Measured properties

## ZnCr2O4 (Fd-3m, spinel)
Lab-measured results
density: 5.41 g/cm³

## SiO2 (ground crystalline silica)
Lab-measured results
density: 2.65 g/cm³

## Pb9Sb22S42 (zinkenite)
Lab-measured results
density: 5.28 g/cm³

## HgGa2Te4 (tetragonal defect chalcopyrite type)
Lab-measured results
density: 6.481 g/cm³